| compound | piezoelectric coefficient d33 [pC/N], measured |
|---|---|
| Bi0.47Na0.47Ba0.06TiO3 (ceramic, poled, sintered at 1200 C for 2 h) | 125 |